Measured properties

## Na2MoO4 (Fd-3m, spinel)
Lab-measured results
unit cell: a = 9.12 Å

## Li2O (Fm-3m, anti-fluorite, 298 K)
Lab-measured results
unit cell: a = 4.611 Å